In the laboratory, Ge (acceptor, for Al) shows a defect level above the valence band of 10.8 meV. In the laboratory, GaAs (acceptor, ground state 1S3/2, low temperature, epitaxial layers, for Si) shows a defect level above the valence band of 34.5 meV. In the laboratory, InP (acceptor, for C) shows a defect level above the valence band of 41.3 meV. In the laboratory, Ge (acceptor, for B) shows a defect level above the valence band of 11 meV. In the laboratory, Si (substitutional acceptor, 0/-, for Tl) shows a defect level above the valence band of 250 meV. According to lab measurements, Ge (acceptor, substitutional, for In) has a defect level above the valence band of 11.2 meV. According to lab measurements, GaSb (double acceptor, second level, identification tentative, for native defect (Ga antisite or Ga vacancy-Ga antisite complex)) has a defect level above the valence band of 80 meV. According to lab measurements, SiC (R3m, 15R, acceptor, c-site, for Ga, 4 K) has a defect level above the valence band of 311 meV. In the laboratory, GaAs (acceptor, neutral Mn photoionization threshold, low temperature, for Mn) shows a defect level above the valence band of 113 meV. In the laboratory, GaAs (acceptor, Mn on Ga site, for Mn) shows a defect level above the valence band of 113 meV. According to lab measurements, SiC (cubic, acceptor, for B) has a defect level above the valence band of 735 meV. According to lab measurements, SiC (P63mc, 4H, shallow acceptor, Si site, for B) has a defect level above the valence band of 280 meV. According to lab measurements, Ge (acceptor, 0/-, substitutional, for Al) has a defect level above the valence band of 11.1 meV. According to lab measurements, GaAs (acceptor, for Be) has a defect level above the valence band of 28.4 meV. In the laboratory, ZnSe (deep acceptor level, for P) shows a defect level above the valence band of 600 meV. According to lab measurements, GaAs (acceptor, in p-type layer converted by annealing in hydrogen, for Mn) has a defect level above the valence band of 110 meV. According to lab measurements, Ga0.47In0.53As (acceptor, for C) has a defect level above the valence band of 13 meV. According to lab measurements, Hg0.766Cd0.234Te (film, acceptor, for Hg vacancy) has a defect level above the valence band of 19 meV. According to lab measurements, SiC (R3m, 15R, acceptor, cubic site, for Ga) has a defect level above the valence band of 320 meV. In the laboratory, SiC (P63mc, 6H, acceptor, for Al, 160 K) shows a defect level above the valence band of 280 meV. In the laboratory, GaN (film, acceptor, from free-to-bound transition, heavily Mg-doped, for Mg, 5 K) shows a defect level above the valence band of 155 meV. According to lab measurements, Al0.3Ga0.7As (film, acceptor, for C) has a defect level above the valence band of 33 meV. In the laboratory, ZnSe (film, acceptor, corrected to unstrained, extrapolated to 0 K, for N) shows a defect level above the valence band of 111.3 meV. According to lab measurements, Si (for Fe-In pair) has a defect level above the valence band of 160 meV. According to lab measurements, C (Fd-3m, diamond, acceptor, for B) has a defect level above the valence band of 365 meV. In the laboratory, GaP (acceptor, Ga site, for Zn) shows a defect level above the valence band of 70 meV. According to lab measurements, Hg0.61Cd0.39Te (acceptor, As on Te site, from donor-acceptor pair peak, for As) has a defect level above the valence band of 31.5 meV. In the laboratory, GaP (acceptor, optical ionization energy, for C) shows a defect level above the valence band of 54 meV. According to lab measurements, Ge (acceptor, photoionisation energy, for Ga) has a defect level above the valence band of 11 meV. According to lab measurements, Si (acceptor, In-X level, for In-C centre) has a defect level above the valence band of 111 meV. According to lab measurements, GaAs (acceptor, from band-to-acceptor emission taking gap as 1.521 eV, for Cd, 20 K) has a defect level above the valence band of 34.5 meV. In the laboratory, GaN (P63mc, film, wurtzite, acceptor, approximate, for Mg) shows a defect level above the valence band of 250 meV.